By experiment, one obtains for W (at 12400 nm) a reflectance of 98.3 %.

By experiment, one obtains for Cu6SnWS8 (at 580 nm, kiddcreekite) a reflectance of 23.9 %.

By experiment, one obtains for Ge (amorphous, at 1060 nm, mainly polished surfaces, 298 K) a reflectance of 42 %.

By experiment, one obtains for Ag3SbS3 (at 400 nm, pyrargyrite, mean over grains, unpolarised light) a reflectance of 35.1 %.

By experiment, one obtains for Au (at 580 nm, native gold) a reflectance of 82.6 %.

Measurements on Fe (at 700 nm) yield a reflectance of 61.4 %.

Measurements on Ag (film, at 400 nm, freshly evaporated opaque film) yield a reflectance of 95.6 %.

Measurements on CoAs2 (at 546 nm, safflorite, R1, lower polarised reflectance, natural mineral, may contain Fe and Ni) yield a reflectance of 54.1 %.

By experiment, one obtains for GaAs (at 619.9 nm) a reflectance of 34.9 %.

By experiment, one obtains for FeAsS (at 580 nm, arsenopyrite, along a) a reflectance of 53.05 %.

Measurements on GaAs (at 10600 nm, crystalline, typical value, 298 K) yield a reflectance of 28 %.

Measurements on MnS (Fm-3m, at 470 nm, alabandite) yield a reflectance of 24.4 %.

Measurements on Ni18Bi3AsS16 (at 470 nm, arsenohauchecornite, tetragonal, R1, lower of two polarised values) yield a reflectance of 41.6 %.

By experiment, one obtains for Zn (P63/mmc, at 589 nm, hcp) a reflectance of 73 %.

By experiment, one obtains for MgAl2O4 (at 600 nm, spinel, natural mineral, mean of measurements) a reflectance of 7.2 %.

By experiment, one obtains for HgSb4S8 (C2/c, at 700 nm, livingstonite, R1, minimum for polarised light) a reflectance of 27.2 %.

By experiment, one obtains for Fe2O3 (at 590 nm, mean reflectance, strongly anisotropic) a reflectance of 25.7 %.

By experiment, one obtains for Ag2Te (at 470 nm, hessite, monoclinic) a reflectance of 37.6 %.

Measurements on AgFe2S3 (Pmmn, at 400 nm, argentopyrite, R1, lower reflectance of anisotropic section) yield a reflectance of 20.8 %.

By experiment, one obtains for Al (at 2000 nm, 99.5% purity) a reflectance of 97 %.

By experiment, one obtains for Sb (at 700 nm, polished surface, 293 K) a reflectance of 66 %.

Measurements on Ag0.961Al0.039 (film, at 425 nm, α, 298 K) yield a reflectance of 82 %.

Measurements on Sn (film, at 93.2 nm, evaporated on glass, near-normal incidence, 298 K) yield a reflectance of 17.8 %.

By experiment, one obtains for ZnAl2O4 (at 589 nm, gahnite) a reflectance of 7.8 %.

By experiment, one obtains for Ag (white light, in air, polished section) a reflectance of 85 %.

Measurements on Au (Fm-3m, at 589 nm, ccp) yield a reflectance of 85 %.

By experiment, one obtains for Cu5As2 (at 580 nm, koutekite, R1 of anisotropic polished section) a reflectance of 37 %.

By experiment, one obtains for Ag2S (P21/c, acanthite, mean reflectivity, red light) a reflectance of 30 %.

Measurements on Ag (film, at 2000 nm) yield a reflectance of 99.1 %.

Measurements on CuFeS2 (I-42d, at 580 nm, chalcopyrite, R1, lower of two polarisations) yield a reflectance of 38.2 %.

By experiment, one obtains for AgBi3S5 (C2/m, at 580 nm, pavonite, R1, lower of two polarised values) a reflectance of 42.9 %.

Measurements on Pb (at 200 nm) yield a reflectance of 25 %.